Experimental results

composition	linear thermal expansion coefficient (measured) [10⁻⁶/K]
CdTe (film, out-of-plane, 1000 Å cap layer strained on HgCdTe epilayer, along [100], 298 K)	4.7
La0.99Ba0.01Nb0.99Al0.01O4 (C2/c, monoclinic fergusonite-type, average below the monoclinic-tetragonal transition; slightly oxygen-deficient (O4-delta))	10.3
Al2O3 (α (sapphire), along c, 1.9 K)	5e-06
Ni (800 K)	15.2
Ti2SC (polycrystal, 211 MAX phase)	9.3
Sn (grey tin, 110 to 291 K)	5.3
Ti (polycrystal, listed as ambient, may be a mean to higher temperature)	8.5
Pu (Fm-3m, δ, fcc, high-temperature phase)	-8.6